By experiment, one obtains for CrCl3 (monoclinic) a formation enthalpy of -560 kJ/mol.